Reported measurements

- KCr(SO4)2(H2O)12 (cooled quickly in helium gas, 3.61 K): thermal conductivity (measured) 0.104 W/(cm K)